Experimental results

[lab-measured] Al68.7Pd21.7Mn9.6 (icosahedral quasicrystal): longitudinal speed of sound = 6530 m/s